Reported measurements

## CsInSnSe4 (cubic)
Lab-measured results
unit cell: a = 14.193 Å

## (NH4)Cr(SO4)2 (H3_2 type)
Lab-measured results
unit cell: a = 4.79 Å, c = 8.39 Å

## CrI3 (CrCl3 type)
Lab-measured results
unit cell: a = 6.85 Å, c = 19.89 Å

## Ba0.5Sr0.5TiO3 (ceramic, cubic, 298 K)
Lab-measured results
unit cell: a = 3.951 Å

## Ti3O5 (α', 298 K)
Lab-measured results
unit cell: a = 10.12 Å, b = 5.074 Å, c = 9.97 Å

## HgTe (298 K)
Lab-measured results
unit cell: a = 6.462 Å

## La0.8Sr0.2Ga0.8Mg0.05Fe0.15O3 (Pm-3m, powder, cubic perovskite, oxygen-deficient (O3-delta), nominal composition, sintered at 1450 C, impurity phases present)
Lab-measured results
unit cell: a = 3.906 Å

## LiAlSi2O6 (β-spodumene (keatite structure))
Lab-measured results
unit cell: a = 7.541 Å, c = 9.156 Å

## Ca10(PO4)6(OH)2 (hydroxyapatite)
Lab-measured results
unit cell: a = 9.424 Å

## NH4Cl (Pm-3m, CsCl type, 298 K)
Lab-measured results
unit cell: a = 3.87 Å

## Na2CsC60 (fcc, sample 1 of 2, same nominal composition)
Lab-measured results
unit cell: a = 14.132 Å

## YFe11Ti (I4/mmm, ThMn12 type)
Lab-measured results
unit cell: c = 4.8 Å

## Li2Mg2(NH)3 (tetragonal)
Lab-measured results
unit cell: a = 5.15 Å, c = 9.67 Å

## Mo5Si3 (I4/mcm, D8m)
Lab-measured results
unit cell: a = 9.59 Å, c = 4.87 Å

## Bi2Te3 (R-3m, maximum-melting composition, slightly Bi-rich, 293 K)
Lab-measured results
unit cell: a = 4.383 Å, c = 30.487 Å

## MgSO4(H2O)7 (epsomite, 298 K)
Lab-measured results
unit cell: a = 11.86 Å, b = 11.99 Å, c = 6.858 Å

## SiC (carborundum, hexagonal and rhombohedral polytypes (B5, B6, B7), same for all these polytypes)
Lab-measured results
unit cell: a = 3.07 Å

## Ca3UO6 (powder, perovskite)
Lab-measured results
unit cell: a = 5.729 Å, b = 5.956 Å, c = 8.299 Å

## TiN0.5 (Fm-3m, rock-salt (NaCl type), 33.3 at.% N, 298 K)
Lab-measured results
unit cell: a = 4.215 Å

## Th(WO4)2 (γ, orthorhombic)
Lab-measured results
unit cell: a = 9.72 Å, b = 10.38 Å, c = 14.52 Å

## Na2TiF6 (hexagonal)
Lab-measured results
unit cell: a = 9.21 Å, c = 5.15 Å

## CuBi2O4 (P4/ncc, kusachiite)
Lab-measured results
unit cell: a = 8.511 Å, c = 5.823 Å

## (SnS)1.15TaS2 (orthorhombic misfit layer, SnS sublattice of misfit compound)
Lab-measured results
unit cell: c = 11.86 Å

## Sr(Mg0.5W0.5)O3 ((NH4)3FeF6 type)
Lab-measured results
unit cell: a = 7.9 Å